When BaTiO3 (bulk and epitaxial thin film) is measured, the ferroelectric Curie temperature is 120 °C.
Researchers measured SrBi8Ti7O27 (Pmc21, ceramic, Bi4Ti3O12-SrBi4Ti4O15 intergrowth) and found that its ferroelectric Curie temperature is 610 °C.
Researchers measured SrBi4Ti4O15 and found that its ferroelectric Curie temperature is 512 °C.
Researchers measured Bi0.5Na0.5TiO3 (perovskite, approximate) and found that its ferroelectric Curie temperature is 320 °C.